{"formula": "LiC6 (stage-1 graphite intercalation compound, ordered phase, for Li)", "source": "experimental", "diffusion prefactor D0 [cm²/s]": 51}
{"formula": "Cu (first term of two-exponential fit, for Cu, 573 to 1334 K)", "source": "experimental", "diffusion prefactor D0 [cm²/s]": 0.13}
{"formula": "Fe (Fm-3m, γ, fcc, for Fe, 1273 to 1573 K)", "source": "experimental", "diffusion prefactor D0 [cm²/s]": 0.44}
{"formula": "Fe (γ, for Fe)", "source": "experimental", "diffusion prefactor D0 [cm²/s]": 0.19}